Laboratory data

formula, source, effective paramagnetic moment [μB]
"CeFe4Sb12 (Curie law fit below 15 K only, for Ce)", lab-measured, 1.5
"MnAs0.88P0.12 (Pnma, MnP type, Curie-Weiss fit below 335 K, low-spin state, for Mn)", lab-measured, 2.2
"UNi2Si2 (I4/mmm, ThCr2Si2 type, for U, along c)", lab-measured, 3.67
"TmH2 (apparent moment at ordinary temperatures, for Tm)", lab-measured, 7.6
"Cr2(SO4)3 (for Cr, 90 to 900 K)", lab-measured, 3.84
"Ba9Os3N10 (room-temperature value, for Os, 298 K)", lab-measured, 1.76
"K3NiF6 (temperature-dependent moment, for Ni, 90 K)", lab-measured, 2.12
MnO2 (for Mn), lab-measured, 3.78
NdRu2Si2 (for Nd), lab-measured, 3.56
"MnSb2O6 (powder, metastable trigonal P31m, for Mn, 200 to 300 K)", lab-measured, 5.93
"Nd2Co7B3 (P6/mmm, for Co)", lab-measured, 2.2
ErH3 (for Er), lab-measured, 9.5